LiF (fracture surface energy of cleavage plane, in liquid nitrogen, 77 K) by measurement -> surface energy 0.4 J/m²
MgO (fracture surface energy by cleavage, in liquid N2, 77 K) by measurement -> surface energy 1.5 J/m²
Ge ((111) face, specific surface energy of cleavage plane, near liquid nitrogen temperature) by measurement -> surface energy 1.1 J/m²
KCl ((100) face, effective fracture surface energy, may include plastic work, 298 K) by measurement -> surface energy 0.11 J/m²
MgO (Fm-3m, (001) face, rock-salt) by measurement -> surface energy 1 J/m²
CaF2 (Fm-3m, (111) face, fluorite, 298 K) by measurement -> surface energy 0.45 J/m²
MgO (Fm-3m, (100) face, NaCl type) by measurement -> surface energy 1 J/m²